composition & method & density [g/cm³] \\
\hline
FeSi (300 K) & experiment & 6.1 \\
Mg0.9000Li0.1000 (hexagonal, 298 K) & experiment & 1.6497 \\
ThO2 (thorianite) & experiment & 10 \\
Gd1.5Lu1.5Al5O12 (Ia-3d, garnet, theoretical density from lattice constant) & experiment & 6.44 \\
SiO2 (amorphous, fused silica fibre) & experiment & 2.2 \\
Cu0.19Pb2.22Sb1.17Bi0.62S5 (jaskolskiite, calculated from X-ray cell) & experiment & 6.47 \\
Sb2O3 (Pccn, valentinite) & experiment & 5.76 \\
PbSe (clausthalite, 288 K) & experiment & 8.1 \\
Mg3BeAl8O16 (taaffeite, natural gemstone 2) & experiment & 3.6 \\
As (gray form, 298 K) & experiment & 5.78 \\
Fe0.905Co0.095 & experiment & 7.93 \\
Nd (dhcp, 297 K) & experiment & 7.008 \\
Dy3Al5O12 (Ia-3d, garnet) & experiment & 6.2 \\
Dy1.2Fe4Si9.8 (X-ray density, 1013 K) & experiment & 5.415 \\
CoSO4(H2O)6 (C2/c, X-ray density) & experiment & 2.006 \\
ZrO2 (baddeleyite) & experiment & 5.81 \\
CaMgSi2O6 (diopside, specific gravity) & experiment & 3.3 \\
CsCl & experiment & 3.9 \\
Bi2Se3 (293 K) & experiment & 7.7 \\
Y3Al5O12 (Nd-doped laser crystal) & experiment & 4.56 \\
Ir (wrought metal) & experiment & 22.65 \\
CaCO3 (Pnma, aragonite, specific gravity of mineral) & experiment & 2.9 \\
Nb3Al2N (cubic, X-ray density from lattice parameter) & experiment & 6.61 \\
LiNaSO4 (hexagonal) & experiment & 2.54 \\